Reported measurements

formula	unit cell (measured)
K3CrO4 (I-42m, powder, β)	a = 5.91 Å, c = 8.11 Å
NiCl2(H2O)6 (298 K)	a = 10.23 Å, b = 7.05 Å, c = 6.57 Å
KOH (Fm-3m, cubic, phase above 249 C)	a = 5.79 Å
Al3Ta (I4/mmm, D022)	a = 3.839 Å, c = 8.535 Å
Co2Al9 (D8d)	a = 8.56 Å, b = 6.29 Å, c = 6.21 Å
PdSe2 (PdS2 type, orthorhombic)	a = 5.741 Å, b = 5.866 Å, c = 7.691 Å
Nb5Si3 (β (T1))	a = 10.08 Å, c = 5.077 Å
SrB6O10(H2O)2 (p-veatchite)	b = 20.7 Å